Laboratory data

composition, source, linear thermal expansion coefficient [10⁻⁶/K]
Si (300 K), measured, 2.616
"Zn (P63/mmc, hcp, in the basal plane, 293 K)", measured, 13
"Fe (bcc, 298 K)", measured, 11.76
"CaMn0.9Nb0.1O3 (powder, orthorhombic perovskite, in air, may include chemical expansion, along b, 298 to 1173 K)", measured, 15.7